NaAl11O17 (beta alumina, for Na) was studied experimentally, and its activation energy of ionic conduction equals 0.13 eV.

MgHf(WO4)3 (for Mg) was studied experimentally, and its activation energy of ionic conduction equals 0.84 eV.

As measured, KCl (low-temperature range, from ln(sigma) vs 1/T, 523 to 723 K) is found to have an activation energy of ionic conduction of 0.99099 eV.

UO2(H2PO4)2(H2O)3 (for H) was studied experimentally, and its activation energy of ionic conduction equals 0.2 eV.

(NH4)2SnCl6 (293 to 453 K) was studied experimentally, and its activation energy of ionic conduction equals 0.3 eV.

La0.85Tb0.15NbO4 (I41/a, ceramic, tetragonal scheelite, total conductivity (grain plus grain boundary), wet air, above 500 C, from ln(sigma T), for H) was studied experimentally, and its activation energy of ionic conduction equals 0.53 eV.

Ag3SBr (ceramic, ionic part of conductivity, for Ag, 373 to 523 K) was studied experimentally, and its activation energy of ionic conduction equals 0.24 eV.

As measured, H3Sb3O6(Si2O7)(H2O)6 (powder, protonic, pressed powder pellet equilibrated at 60% relative humidity, for H, 223 to 298 K) is found to have an activation energy of ionic conduction of 0.45 eV.

Na2GeS3 (amorphous, glass, for Na) was studied experimentally, and its activation energy of ionic conduction equals 0.56 eV.

Ce0.8Sm0.15Ca0.025Sr0.025O1.875 (ceramic, total conductivity, for O) was studied experimentally, and its activation energy of ionic conduction equals 0.91 eV.

NaBr (from fit of sigma times T, 573 to 723 K) was studied experimentally, and its activation energy of ionic conduction equals 0.84 eV.

As measured, (ZrO2)0.97(Y2O3)0.03 (ceramic, bulk (grain interior) contribution, for O) is found to have an activation energy of ionic conduction of 0.87 eV.

NaAl11O17 (β-Al2O3 type, grossly non-stoichiometric with excess Na2O, approximate value, for Na) was studied experimentally, and its activation energy of ionic conduction equals 0.17 eV.

As measured, Ce0.8Sm0.16Ca0.03Ba0.01O1.88 (ceramic, total conductivity in air, oxygen content nominal, for O, 873 to 1173 K) is found to have an activation energy of ionic conduction of 0.8 eV.

As measured, CsF (polycrystal, 823 to 933 K) is found to have an activation energy of ionic conduction of 1.55 eV.

As measured, (ThO2)0.85(Y2O3)0.15 (Fm-3m, fluorite, oxygen pressure below 1e-5 atm, for O, 1073 to 1373 K) is found to have an activation energy of ionic conduction of 1.2 eV.